ZnGaTe2 and Zn5In2S8 have band gaps of 1.2 and 2.84 eV, respectively.